Experimental results

Measurements on B2S3 (amorphous, for B-S) yield a bond length of 1.8 Å.

By experiment, one obtains for SrIrO3 (C2/c, powder, 6H, average in face-sharing Ir2O6 octahedra, for Ir-O) a bond length of 2 Å.

By experiment, one obtains for AgCNO (R-3, trigonal, for N-O) a bond length of 1.2 Å.

By experiment, one obtains for Mn(NH4)2(SO4)2(H2O)6 (to water O, shortest in octahedron, for Mn-O) a bond length of 2.1 Å.

Measurements on CuSbS2 (Pnma, wolfsbergite, for Sb-S) yield a bond length of 2.4 Å.

By experiment, one obtains for K2CS3(H2O) (P21/c, C-S(3), for C-S) a bond length of 1.7 Å.

Measurements on RuS2 (Pa-3, pyrite, for S-S) yield a bond length of 2.2 Å.

By experiment, one obtains for PdCl2(SCl2)2 (P-1, for Pd-Cl) a bond length of 2.3 Å.

Measurements on BaCrO3 (R-3m, 27R, average, face-sharing octahedra, for Cr-Cr) yield a bond length of 2.6 Å.

Measurements on NiSeO4(H2O)6 (P41212, NiSO4.6H2O type, Ni-O(3), for Ni-O) yield a bond length of 2.1 Å.

By experiment, one obtains for RhAs2 (P21/c, arsenopyrite type, shorter, bonding metal-metal distance, for Rh-Rh, 298 K) a bond length of 2.8 Å.

By experiment, one obtains for KH3(SeO3)2 (Pbcn, shortest of three Se-O bonds, for Se-O) a bond length of 1.7 Å.